CsH3(SeO3)2's band gap is 4.77 eV.

Cs3Sb is known to have a band gap of 1.6 eV.